TlPbAs5S9 (hutchinsonite) by measurement -> unit cell a = 10.79 Å, b = 35.39 Å, c = 8.14 Å